Experimental results

Experiment gives AlN (ceramic, hot isostatically pressed, 293 to 1273 K) a linear thermal expansion coefficient of 5.5 10⁻⁶/K. Experiment gives Mg (673 K) a linear thermal expansion coefficient of 32.5 10⁻⁶/K.